Al (typical value) by measurement -> bulk modulus 75 GPa
AlN (Fm-3m, rocksalt, high-pressure phase, from equation-of-state fit) by measurement -> bulk modulus 295 GPa
Fe0.941O (wüstite, pressure derivative assumed 4) by measurement -> bulk modulus 154 GPa
Ca3Al2Si3O12 (grossular) by measurement -> bulk modulus 169.1 GPa
Pu by measurement -> bulk modulus 53.5 GPa
Ir (polycrystal, 298 K) by measurement -> bulk modulus 371 GPa
MgSiO3 (perovskite, isotropic aggregate from adiabatic single-crystal moduli, 298 K) by measurement -> bulk modulus 246.4 GPa
Mo by measurement -> bulk modulus 273 GPa
Fe (P63/mmc, ϵ (hcp), equation-of-state fit extrapolated to zero pressure, where hcp phase is unstable) by measurement -> bulk modulus 165 GPa
TiO2 (P42/mnm, rutile, isothermal, K' assumed 4) by measurement -> bulk modulus 187 GPa
CsBr by measurement -> bulk modulus 14.5 GPa
MgH2 (PbO2 type) by measurement -> bulk modulus 44 GPa
NbC (isothermal, 298 K) by measurement -> bulk modulus 320 GPa
NaF (adiabatic, from single-crystal elastic constants, 298 K) by measurement -> bulk modulus 48.2 GPa
Zr (298 K) by measurement -> bulk modulus 89.24 GPa
CaMoO4 (Reuss value from single-crystal elastic constants, 298 K) by measurement -> bulk modulus 81.5 GPa
Ir (Fm-3m, fcc) by measurement -> bulk modulus 370 GPa
SiC (ceramic, α, sintered, 1773 K) by measurement -> bulk modulus 184 GPa
Re (298 K) by measurement -> bulk modulus 362.85 GPa
LiCl (Fm-3m, rock salt, adiabatic, 295 K) by measurement -> bulk modulus 31.68 GPa
KCl (Fm-3m, rock salt, adiabatic, from single-crystal elastic constants, 298 K) by measurement -> bulk modulus 17.9 GPa
Th (80 K) by measurement -> bulk modulus 58 GPa
FeCO3 (R-3c, siderite, adiabatic) by measurement -> bulk modulus 123.7 GPa
Co2SiO4 (Fd-3m, γ (spinel), isothermal, Birch-Murnaghan fit with K' fixed at 4) by measurement -> bulk modulus 206 GPa